Laboratory data

[lab-measured] PrB6 (polycrystal, bound-electron part, from ε' versus squared wavelength): electronic permittivity = 12
[lab-measured] InSe (β, in the basal plane, 298 K): electronic permittivity = 6.7
[lab-measured] CaF2 (Fm-3m, fluorite, above 10^12 Hz): electronic permittivity = 2.06
[lab-measured] SiC (table mostly at 300 K): electronic permittivity = 6.7
[lab-measured] PbS (Fm-3m, NaCl type, 77 K): electronic permittivity = 18.4
[lab-measured] KNbO3 (n^2 extrapolated to infinite wavelength, along b, 298 K): electronic permittivity = 4.9845
[lab-measured] Al2O3 (sapphire, extrapolated from visible refractive index): electronic permittivity = 3.071
[lab-measured] AgCl (Fm-3m): electronic permittivity = 3.9
[lab-measured] NaBr: electronic permittivity = 2.6
[lab-measured] GaN (P63mc, wurtzite, along c): electronic permittivity = 5.4
[lab-measured] LiBr (square of refractive index): electronic permittivity = 3.16
[lab-measured] BN (cubic, 300 K): electronic permittivity = 4.5
[lab-measured] Gd2O3 (square of refractive index): electronic permittivity = 4.4
[lab-measured] GaN (P63mc, wurtzite, averaged over three Cartesian directions): electronic permittivity = 5.2
[lab-measured] Ge: electronic permittivity = 15.8
[lab-measured] Te3Cl2: electronic permittivity = 6
[lab-measured] InSb (300 K): electronic permittivity = 15.7
[lab-measured] KBr (Fm-3m, NaCl type): electronic permittivity = 2.3
[lab-measured] SiC (α-II (hexagonal)): electronic permittivity = 6.7
[lab-measured] PbTe (Fm-3m, 8e+18 carriers per cm³, NaCl type, p-type, Drude fit, 77 K): electronic permittivity = 35.4
[lab-measured] Ga2O3 (C2/m, β): electronic permittivity = 3.6
[lab-measured] GaP (F-43m, zincblende): electronic permittivity = 9.036
[lab-measured] KCl (Fm-3m, rock-salt, square of optical refractive index): electronic permittivity = 2.13
[lab-measured] AgCl: electronic permittivity = 4